- U2AlCu3 (P63/mmc, MgZn2 type, for Cu-Cu): bond length (measured) 2.431 Å
- CsAl(SO4)2(H2O)12 (alum, water H2O(1), first H, for O-H): bond length (measured) 0.955 Å
- NaCl (Fm-3m, NaCl type, for Na-Cl): bond length (measured) 2.815 Å
- Se4N4 (for Se-N): bond length (measured) 1.8 Å
- Na2AuBi (orthorhombic Na2AuBi type, for Na-Na): bond length (measured) 3.438 Å
- CrB (Cmcm, CrB type, oC8, for B-B): bond length (measured) 1.74 Å
- Ca (Fm-3m, fcc, for Ca-Ca): bond length (measured) 3.943 Å
- KH2PO4 (Fdd2, orthorhombic ferroelectric, shortest of four K-O distances, for K-O, 77 K): bond length (measured) 2.783 Å
- SiO2 (Cc, α-tridymite, Si7 site, mean over SiO4 tetrahedron, for Si-O): bond length (measured) 1.604 Å
- GeSe2 (monoclinic, tetrahedral metal coordination, for Ge-Se): bond length (measured) 2.356 Å
- CuSbS2 (Pnma, wolfsbergite, for Sb-S): bond length (measured) 2.42 Å
- RbBr (for Rb-Br): bond length (measured) 3.44 Å